formula & method & unit cell \\
\hline
Gd5Si3 (P63/mcm, Mn5Si3 type) & experiment & c = 6.402 Å \\
CaMg(UO2)(CO3)3(H2O)12 (swartzite) & experiment & a = 11.12 Å, b = 14.72 Å, c = 6.47 Å \\